Experiment gives Fe (Im-3m, bcc, for Fe) an activation energy of diffusion of 60.4 kcal/mol.
Experiment gives Ag0.9745Sn0.0255 (for Ag, 973 to 1123 K) an activation energy of diffusion of 40.3 kcal/mol.
Experiments find that Au (Fm-3m, fcc, for Au) has an activation energy of diffusion of 42.1 kcal/mol.
Experiment gives Ag0.935Cd0.065 (for Cd, 773 to 1173 K) an activation energy of diffusion of 40.48 kcal/mol.
Experiment gives Ni (polycrystal, for Fe, 1293 to 1536 K) an activation energy of diffusion of 58.6 kcal/mol.
Experiment gives Ti (polycrystal, β, high-energy term of two-exponential fit, for Fe, 1193 to 1923 K) an activation energy of diffusion of 60.7 kcal/mol.
Experiments find that Zr (polycrystal, for U, 1173 to 1338 K) has an activation energy of diffusion of 30.5 kcal/mol.
Experiment gives Ag (Fm-3m, fcc, slightly curved Arrhenius plot, for Ag) an activation energy of diffusion of 44.3 kcal/mol.
Experiment gives Nb0.9919Zr0.0081 (polycrystal, for O, 873 to 1373 K) an activation energy of diffusion of 25.9 kcal/mol.
Experiments find that Si (for As) has an activation energy of diffusion of 82 kcal/mol.
Experiments find that Cu0.69Be0.31 (β, partial diffusion coefficient, composition approximate, for Cu, 923 to 1113 K) has an activation energy of diffusion of 25 kcal/mol.
Experiments find that Ni0.948Co0.052 (for C, 773 to 1073 K) has an activation energy of diffusion of 37 kcal/mol.
Experiment gives KAl11O17 (P63/mmc, β-alumina, for K, in the basal plane, 473 to 673 K) an activation energy of diffusion of 5.36 kcal/mol.
Experiment gives NbC0.97 (for Nb, 2500 to 3100 K) an activation energy of diffusion of 127 kcal/mol.
Experiments find that Fe0.527Al0.473 (polycrystal, for Co) has an activation energy of diffusion of 79 kcal/mol.
Experiments find that Fe (γ, for Ni, 1413 to 1673 K) has an activation energy of diffusion of 75 kcal/mol.
Experiments find that Ag (for Ag, 1073 to 1173 K) has an activation energy of diffusion of 47.4 kcal/mol.
Experiment gives Cu0.802Sn0.198 (polycrystal, γ, for Sn, 873 to 998 K) an activation energy of diffusion of 27.1 kcal/mol.
Experiment gives Ti (polycrystal, β, second of two listed Arrhenius terms, for Mn, 1173 to 1873 K) an activation energy of diffusion of 58 kcal/mol.
Experiment gives Mg2SiO4 (forsterite, for O, along a) an activation energy of diffusion of 77 kcal/mol.
Experiment gives Al (bulk self-diffusion, for Al) an activation energy of diffusion of 34 kcal/mol.
Experiment gives W (for C, 1773 to 2073 K) an activation energy of diffusion of 37.8 kcal/mol.
Experiment gives Fe0.73Al0.27 (bcc, chemical interdiffusion, above ordering temperature, for Fe, Al) an activation energy of diffusion of 57.3 kcal/mol.
Experiment gives Cu (for Sn) an activation energy of diffusion of 45 kcal/mol.
Experiment gives Nb0.9U0.1 (polycrystal, for Nb, 1973 to 2173 K) an activation energy of diffusion of 100.6 kcal/mol.
Experiment gives Fe (Fm-3m, γ, for B, 1223 to 1573 K) an activation energy of diffusion of 21.6 kcal/mol.
Experiments find that Na (Im-3m, bcc, for Na) has an activation energy of diffusion of 11.5 kcal/mol.
Experiment gives Fe0.9379C0.0621 (polycrystal, for Fe, 1273 to 1573 K) an activation energy of diffusion of 53.8 kcal/mol.
Experiment gives Ge (for As, 773 to 973 K) an activation energy of diffusion of 55.7 kcal/mol.
Experiments find that Na2SiO3 (amorphous, for Na) has an activation energy of diffusion of 18.5 kcal/mol.
Experiment gives Zn (self-diffusion, for Zn, along c, 628 to 683 K) an activation energy of diffusion of 20.4 kcal/mol.
Experiment gives KAlSi3O8 (orthoclase, for Sr, 1073 to 1143 K) an activation energy of diffusion of 41.2 kcal/mol.